{"formula": "Ca5Si6O16(OH)2(H2O)4 (tobermorite 11 A, orthorhombic)", "source": "measured", "unit cell": "a = 11.27 Å, b = 7.35 Å, c = 22.74 Å"}